Laboratory data

| composition | hole mass [m_e], experimental |
|---|---|
| Si (averaged mass) | 0.55 |
| CdSe (hexagonal, averaged over directions parallel and perpendicular to c) | 0.56 |
| InAs (F-43m, zincblende, averaged, heavy holes) | 0.4 |
| ZnO (P63mc, wurtzite, along c, 300 K) | 0.59 |
| SiC (α, 4 K) | 1 |
| GaSb (average weighted mass) | 0.39 |
| HgTe | 0.32 |
| InP (cubic, heavy holes) | 0.58 |
| CuInSe2 (I-42d, chalcopyrite) | 0.72 |
| InSb (F-43m, zinc blende, heavy holes, 300 K) | 0.44 |
| Cu2S (300 K) | 0.7 |
| ZnSe (cubic, light holes) | 0.14 |
| ZnTe (light holes, 300 K) | 0.15 |
| InAs (light holes, 300 K) | 0.026 |
| PbSe (Fm-3m, rock salt, L valley, longitudinal, 4.2 K) | 0.068 |
| GaAs (average over warped surface, light holes) | 0.07 |
| Ge (Fd-3m, diamond, density-of-states, 300 K) | 0.37 |
| GaAs (band-edge density-of-states, low-temperature limit, light holes, 0 K) | 0.082 |
| Si (light holes, 300 K) | 0.15 |
| Bi2Te3 (six valleys, approximate, transverse, 298 K) | 0.045 |
| Cu2Te (hexagonal) | 0.8 |
| PbSe (Fm-3m, NaCl type, mass anisotropy 2, 4 K) | 0.041 |
| InSb (valence band top at k=0, light holes) | 0.015 |
| ZnS (along c) | 1.4 |
| GaAs (F-43m, zincblende, density-of-states, 300 K) | 0.48 |
| ZnS (P63mc, wurtzite, top valence band (Γ9), in the basal plane) | 0.49 |
| InAs (300 K) | 0.33 |
| SiC (4H, in the basal plane) | 0.66 |
| GaSb (zincblende, heavy holes, 300 K) | 0.28 |
| TlSe (density-of-states) | 0.6 |
| AlSb (F-43m, zincblende, p-type, heavy holes, 300 K) | 0.5 |
| GaAs (heavy holes, 300 K) | 0.45 |